Measured properties

As measured, Cr7C3 (298.15 K) is found to have a heat capacity of 208.9 J/(mol K).